formula, source, transition pressure [GPa]
"CeO2 (Fm-3m, fluorite, to PbCl2 type)", lab-measured, 31
"CuGeO3 (orthorhombic, to monoclinic)", lab-measured, 7